Values from experiment

Task: give the experimental result for CaB3O5(OH) (P21/c, fabianite, X-ray density).
Answer: density 2.788 g/cm³

Q: What density has been measured for VI3 (R-3, 293 K)?
A: 5.14 g/cm³.